Laboratory data

Al2O3 (R-3c, sapphire, Ti-doped laser crystal) by measurement -> thermal conductivity 33 W/(m K)
Y2O3 (ceramic, black, H2-treated, 99% purity, 0.5-4% porosity, 773 K) by measurement -> thermal conductivity 10.2 W/(m K)
Cu6Sn5 (P63/mmc, NiAs type) by measurement -> thermal conductivity 34.1 W/(m K)
Tl0.1Co4Sb12 (filled skutterudite, lattice part, 298 K) by measurement -> thermal conductivity 3.4 W/(m K)
C (Fd-3m, diamond, type Ib, 1-100 ppm N) by measurement -> thermal conductivity 2000 W/(m K)
SiC (ceramic, 1273 K) by measurement -> thermal conductivity 45 W/(m K)
Be (100 K) by measurement -> thermal conductivity 1014 W/(m K)
CaF2 (crystal with cracks, 195 K) by measurement -> thermal conductivity 15.1 W/(m K)